Experimental results

Ta3Au (Pm-3n, Cr3Si type) by measurement -> unit cell a = 5.222 Å